Experimental results

CdLa (Pm-3m, CsCl type, for Cd-La) | experimental | bond length 3.38 Å
Zn5(OH)8(NO3)2(H2O)2 (C2/m, within nitrate group, for N-O) | experimental | bond length 1.277 Å
DyPt2Si2 (I4/mmm, ThCr2Si2 type, for Pt-Si) | experimental | bond length 2.38 Å
MgSr (Pm-3m, CsCl type, for Mg-Sr) | experimental | bond length 3.38 Å
Cu6Fe2S8Sn (P-4m2, mawsonite, for Sn-S) | experimental | bond length 2.41 Å
YB12 (Fm-3m, powder, UB12 type, for B-B) | experimental | bond length 1.768 Å
CaO (for Ca-O) | experimental | bond length 2.399 Å
LiNi0.65Co0.15Mn0.2O2 (R-3m, Ni on Li 3b site, site average, for Ni-O) | experimental | bond length 2.1137 Å
(NH4)2MoOBr5 (halogen trans to halogen, for Mo-Br) | experimental | bond length 2.55 Å
Ni2SiO4 (mean M-X distance, for Ni-O) | experimental | bond length 2.089 Å
C (graphite, in-plane, for C-C) | experimental | bond length 1.42 Å
Pd0.9Pt0.1 (average metal-metal distance) | experimental | bond length 2.75 Å